Experimental results

Tb0.9Y0.1Co3B2 by measurement -> magnetic order ferrimagnetic
NH4NiF3 (6H hexagonal perovskite) by measurement -> magnetic order ferrimagnetic
Nd (P63/mmc, double hcp, sinusoidal) by measurement -> magnetic order antiferromagnetic
Ba2FeReO6 (Fm-3m, polycrystal, double perovskite) by measurement -> magnetic order ferrimagnetic
TbGaO3 (orthorhombic) by measurement -> magnetic order antiferromagnetic
YBa2Cu3O6 (tetragonal, Cu spins in CuO2 layers, insulating state) by measurement -> magnetic order antiferromagnetic
UCo2Si2 (I4/mmm, ThCr2Si2 type) by measurement -> magnetic order antiferromagnetic
CrSBr (layered antiferromagnetism) by measurement -> magnetic order antiferromagnetic
ErCo2B2 by measurement -> magnetic order antiferromagnetic
NaCeMnWO6 (P21) by measurement -> magnetic order antiferromagnetic
DyCo2Fe2B by measurement -> magnetic order ferrimagnetic
KMnF3 (powder, perovskite, 4.2 K) by measurement -> magnetic order antiferromagnetic
Dy0.6Lu0.4Ni2B2C (polycrystal) by measurement -> magnetic order antiferromagnetic
ErRh4B4 (polycrystal) by measurement -> magnetic order ferromagnetic
CuCl2 (metamagnetic, ferromagnetic in strong fields) by measurement -> magnetic order antiferromagnetic
CuF2 (P21/c, monoclinic, distorted rutile, ferromagnetic layers coupled antiferromagnetically) by measurement -> magnetic order antiferromagnetic
Mn3.3Ge (tetragonal, possibly Ti3Cu type, composition approximate) by measurement -> magnetic order ferrimagnetic
PrOFeAs (Fe sublattice, spin-density wave) by measurement -> magnetic order antiferromagnetic
NiPS3 (film, two-dimensional layer) by measurement -> magnetic order antiferromagnetic
Cu2FeSnS4 (stannite) by measurement -> magnetic order antiferromagnetic
Li2Mn2(MoO4)3 (weak remanent magnetisation below ordering temperature) by measurement -> magnetic order antiferromagnetic
NpAs (Fm-3m, NaCl type, type I, 3k structure, below about 140 K) by measurement -> magnetic order antiferromagnetic
MgCr2O4 (non-collinear) by measurement -> magnetic order antiferromagnetic
LaFe0.5Cr0.5O3 (ceramic) by measurement -> magnetic order antiferromagnetic